## Li (hexagonal, for Li-Li)
Measured results
bond length: 3.1 Å

## Cs2Zn(N3)4 (Pca21, for N-N)
Measured results
bond length: 1.2 Å